Values from experiment

Mo2B by measurement -> superconducting temperature 4.74 K
Ag0.15Sn0.15Pb0.15Bi0.15In0.4Te (Fm-3m, NaCl-type) by measurement -> superconducting temperature 2.7 K
Sn0.84In0.16Te (bulk) by measurement -> superconducting temperature 2.14 K
YBa2Cu2.91Ni0.09O7 (onset; nominal O7) by measurement -> superconducting temperature 75 K
SnMo6S8 (Chevrel) by measurement -> superconducting temperature 12 K
BaPb0.75Bi0.25O3 (stated for Bi fraction 0.2 to 0.3) by measurement -> superconducting temperature 11.5 K
BaSr2CaCu4O8 by measurement -> superconducting temperature 90 K
YBa2Cu4O8 (slight Al contamination from Al2O3 crucible) by measurement -> superconducting temperature 72 K
YNi2B2C (onset in a point contact with Cu) by measurement -> superconducting temperature 15.4 K
Ti0.50V0.50 (bcc) by measurement -> superconducting temperature 8 K
UBe12.88Ga0.12 (polycrystal, arc cast, nominal composition) by measurement -> superconducting temperature 0.6 K
YBa2Cu3O7 (ceramic, zero resistance) by measurement -> superconducting temperature 92 K
Sn (white, zero magnetic field) by measurement -> superconducting temperature 3.729 K
SiC (F-43m, 3C, heavily boron-doped bulk, effective B concentration above 1e21 cm-3, approximate) by measurement -> superconducting temperature 1.4 K
Nb by measurement -> superconducting temperature 9.23 K
Bi2Sr2CaCu2O8 (2212, oxygen content 8.15 to 8.20 possible) by measurement -> superconducting temperature 85 K
Bi2Sr2CaCu2O8 (Bi-2212, approximate) by measurement -> superconducting temperature 90 K
Nb (film, 12 nm thick film) by measurement -> superconducting temperature 7.3 K
HfMo2 (P63/mmc, MgNi2 type) by measurement -> superconducting temperature 0.05 K
YBa2Cu3O6.85 (orthorhombic, maximum, near optimal oxygen content) by measurement -> superconducting temperature 92 K
SmO(Fe0.9Co0.1)As (1111) by measurement -> superconducting temperature 15.2 K
Sn (I41/amd, white) by measurement -> superconducting temperature 3.722 K
TlBa2Ca2Cu3O9 (film, Tl-1223, electrodeposited on Ag, oxygen content nominal) by measurement -> superconducting temperature 110 K
Ta33.5Nb33.5Hf11Sc7.37Cr3.63Ti11 (Im-3m, bcc, arc-melted, nominal composition) by measurement -> superconducting temperature 7.4 K
CeNi2B2C (specific heat peak) by measurement -> superconducting temperature 0.087 K
Zr3V3O (cubic) by measurement -> superconducting temperature 7.5 K
La6Cr21N23 (rocksalt superstructure) by measurement -> superconducting temperature 2.7 K
Nb2PdS5 (approximate) by measurement -> superconducting temperature 6 K
La1.8Sr0.2CuO4 (ceramic, K2NiF4 type (T phase), nominal composition) by measurement -> superconducting temperature 34 K
Bi2Sr2Ca2Cu3O10 (2223, zero resistance, annealed textured fibre, Pb-doped, nominal Bi(Pb)-Sr-Ca-Cu 1.84(0.36)-1.91-2.03-3.06) by measurement -> superconducting temperature 110 K
NbSe2 (P63/mmc, 2H, approximate value) by measurement -> superconducting temperature 7 K
MgB2 (P6/mmm, polycrystal, resistive end-point, zero field) by measurement -> superconducting temperature 38 K